Experimental results

compound, source, heat capacity [J/(mol K)]
"Ni (polycrystal, 99.5% commercial purity, 294 K)", experimental, 26.8
"CaCl2 (corrected for MgCl2 impurity, 295.1 K)", experimental, 72.48
Nb (298 K), experimental, 25.071
HgBr2 (298 K), experimental, 75.3
"H2O (ice, 273 K)", experimental, 37.94
CdTe (298.15 K), experimental, 50.21
"Al (mean over temperature range, 293 to 373 K)", experimental, 24.5
"Ir (Fm-3m, fcc, 298 K)", experimental, 24.95
LiCl (298.15 K), experimental, 48.028
"MgO (Fm-3m, polycrystal, periclase, 307.6 K)", experimental, 38
"B (R-3m, β-rhombohedral, 298 K)", experimental, 11.1
"Nb (mean over 0-100 °C, 273 to 373 K)", experimental, 24.2
"Dy (P63/mmc, hcp, 293 K)", experimental, 27.87
FeCr2O4 (298 K), experimental, 133.7
"H2O (P63/mmc, ice Ih, 273.15 K)", experimental, 38.1
"C (graphite, mean over 0-100 C, 273 to 373 K)", experimental, 10.1
Ru (323 K), experimental, 25.3
Ag (293 K), experimental, 25.22
"PbO (mean over temperature range, 289 to 373 K)", experimental, 45.8
ZrC (298 K), experimental, 36.509
"C (carbon/graphite, 298 K)", experimental, 8.41
Sn (293 to 373 K), experimental, 26.9
"Sn (grey, 298 K)", experimental, 25.7
SrBr2 (298.15 K), experimental, 76.5
Ca5(PO4)3OH (298.15 K), experimental, 385.1
Pr (300 K), experimental, 27.3
MgCl2 (298 K), experimental, 71.15
"As2O3 (claudetite, 298.15 K)", experimental, 96.98
"Tl (P63/mmc, hcp, 298 K)", experimental, 26.4
Te (300 K), experimental, 26
B (273 to 373 K), experimental, 11.8
Al (single value tabulated for 0-400 C), experimental, 24.1